Values from experiment

compound & method & effective paramagnetic moment [μB] \\
\hline
MnCl3 (for Mn) & experiment & 5.1 \\
TlFe4Sb12 (filled skutterudite, for Fe) & experiment & 1.7 \\
Pu2S3 (Ce2S3 type, for Pu) & experiment & 0.6 \\
CeIr2Si2 (I-CeIr2Si2, for Ce) & experiment & 2 \\
KCrF3 (for Cr, 34 to 290 K) & experiment & 4.6 \\
Ni0.2Zn0.8Al2O4 (Fd-3m, spinel, quenched from 1473 K, for Ni) & experiment & 3.5 \\
GdAl3 (for Gd, 82 to 385 K) & experiment & 8.3 \\
Ni(N2H4)2SO4 (for Ni) & experiment & 3.2 \\
CeS2 (for Ce) & experiment & 2.6 \\
La(Ni0.9Al0.1)13 (for Ni) & experiment & 0.55 \\
CePtSi2 (Cmcm, CeNiSi2 type, for Ce) & experiment & 2.6 \\
K3Mo(NCS)6(H2O)4 (for Mo, 300 K) & experiment & 3.7 \\
NpC (Fm-3m, NaCl type, for Np) & experiment & 3.2 \\
GdS (approximate, for Gd) & experiment & 7.9 \\
Co2AlO4 (Fd-3m, spinel, per Co2+, for Co) & experiment & 4.1 \\
Os(NH3)6Br3 (for Os, 300 K) & experiment & 1.6 \\